Laboratory data

| formula | Curie-Weiss temperature [K], lab-measured |
|---|---|
| CoS (P63/mmc) | -632 |
| UAl3 (Pm-3m, AuCu3 type) | -600 |
| Ga2Mn2O7 (Fd-3m, pyrochlore) | -187.87 |
| HoP (Fm-3m, NaCl type) | 6 |
| GdCu2In (Fm-3m, L2_1 (Heusler)) | -31 |
| CeRh4P8Ge4 (Im-3, filled skutterudite, fitted over 100-200 K) | -4.57 |
| ErPdSn (Pnma, TiNiSi type) | -0.3 |
| FeTaO4 (P42/mnm) | -456 |
| Cs2MnCl4(H2O)2 | -3 |
| U0.70Gd0.30Al2 | 27 |
| YbInCu4 (Curie-Weiss fit, high-temperature phase) | -7.2 |
| PrRhSn (Fe2P type) | 10 |
| MoCl5 (powder) | 15 |
| HoNi2B2C (along c) | -57 |
| LiZn0.5Mn1.5O4 (spinel) | 35 |
| BaMnF5(H2O) (Curie-Weiss fit, high-temperature region) | -181 |
| DyMn4Al8 (I4/mmm, ThMn12 type) | -26 |
| CrCl3 (Curie-Weiss fit above about 100 K) | 31 |
| SrCo2P2 (Curie-Weiss fit 200-300 K, along a) | -95.2 |
| MnAu4 (I4/m, Ni4Mo type) | 373 |
| NaMnF3 | -117 |
| Ce (β, polycrystalline or average) | -41 |
| DyVO4 (fit between 3 K and 14 K, in the Jahn-Teller distorted orthorhombic phase, along a) | -3 |
| NdCu4Al (P6/mmm, CaCu5 type) | 3.2 |